Reported measurements

## YBa2Cu3O6.9 (ceramic, orthorhombic perovskite, 298 K)
Measured results
unit cell: a = 3.821 Å, b = 3.901 Å, c = 11.698 Å

## Ca5Si3 (I4/mcm, Cr5B3 type)
Measured results
unit cell: a = 7.64 Å